Reported measurements

By experiment, one obtains for Eu (153Eu 97-keV transition, relative to Eu2O3, for Eu, 20 K) an isomer shift of 11 mm/s.
Measurements on Dy (161Dy 26 keV line, absorber relative to GdF3 source, for Dy) yield an isomer shift of 2.7 mm/s.
Measurements on Lu2Fe14B (16k1 site, vs 57Co in Pd source, for Fe, 298 K) yield an isomer shift of -0.23 mm/s.
By experiment, one obtains for TeCl2 (against 125I/Cu, at liquid nitrogen temperature, for Te) an isomer shift of 1 mm/s.
Measurements on Ca (dilute Au impurity in host (197Pt-doped), relative to Au metal, for Au, 4.2 K) yield an isomer shift of 8.7 mm/s.
Measurements on Ru (powder, relative to Ru metal, for Ru) yield an isomer shift of 0 mm/s.
Measurements on Na3Fe(SO4)3 (powder, hexagonal, relative to metallic iron, for Fe, 298 K) yield an isomer shift of 0.46 mm/s.
By experiment, one obtains for TeO3 (β, 125Te, against ZnTe, for Te) an isomer shift of -1.16 mm/s.
By experiment, one obtains for FeGe2 (relative to natural iron; singlet phase in doped Ge:Fe, for Fe, 298 K) an isomer shift of 0.29 mm/s.
Measurements on EuSO4 (153Eu 103-keV transition, relative to Eu2O3, for Eu, 4.2 K) yield an isomer shift of 17.53 mm/s.
By experiment, one obtains for Ni0.53Fe2.43O4 (spinel, against Fe metal; octahedral Fe3+ sextet, for Fe, 87 K) an isomer shift of 0.41 mm/s.
By experiment, one obtains for Sb2O3 (relative to InSb, for Sb, 77 K) an isomer shift of -3.02 mm/s.
By experiment, one obtains for Na3H2IO6 (127I, relative to ZnTe, for I) an isomer shift of 1.02 mm/s.
Measurements on FeTiO3 (ilmenite, against metallic Fe at room temperature; ilmenite phase in lunar basalt, after heating to 800 C, for Fe, 84 K) yield an isomer shift of 1.19 mm/s.
Measurements on (NH4)2OsBr6 (189Os 69.6 keV transition, relative to 189Ir metal source, for Os) yield an isomer shift of 0.073 mm/s.
Measurements on GaSbO4 (relative to BaSnO3 source, for Sb, 4.2 K) yield an isomer shift of 0.34 mm/s.
Measurements on Al2O3 (corundum, Fe3+ dopant in Al2O3, relative to Fe foil, for Fe) yield an isomer shift of 0.35 mm/s.
By experiment, one obtains for CrI3 (129I, relative to ZnTe, for I, 77 K) an isomer shift of 0.23 mm/s.
Measurements on Sn (β, relative to BaSnO3, 4a site, second study, for Sn, 298 K) yield an isomer shift of 2.56 mm/s.
Measurements on I2Cl6 (relative to ZnTe, 129I centre shift, for I) yield an isomer shift of 3.5 mm/s.
Measurements on SnS (orthorhombic, relative to BaSnO3, for Sn, 300 K) yield an isomer shift of 3.33 mm/s.
Measurements on Ca2Mg4.7Fe0.3Si8O22(OH)2 (amphibole, relative to Fe; octahedral Fe2+, area fraction 0.31, for Fe, 77 K) yield an isomer shift of 1.3 mm/s.
By experiment, one obtains for RhTe2 (against ZnTe source, for Te, 293 K) an isomer shift of 0 mm/s.
By experiment, one obtains for AuSe (powder, β, against Pt metal source, Au(I) site, alternative nested doublet fit, minor α-AuSe and Au impurity, for Au) an isomer shift of 0.96 mm/s.